Table 6. Band gap of some solids
Material	Eg (eV)
Ge3Bi2Te6	0.24
Bi12O15Cl6	2.54